Measurements on SrCaB14O20(OH)6(H2O)5 (strontioginorite) yield a monoclinic angle β of 102 °. Measurements on H2O (ice V, metastable at atmospheric pressure, 110 K) yield a monoclinic angle β of 109 °. Measurements on Tb3Fe27.2V1.8H5.2 (powder) yield a monoclinic angle β of 97 °. Measurements on Nb2PdSe6 yield a monoclinic angle β of 113 °.